composition & method & unit cell \\
\hline
Ba2NaNb5O15 (orthorhombic, a and b nearly equal, given as one value) & experiment & a = 17.61 Å, b = 17.61 Å \\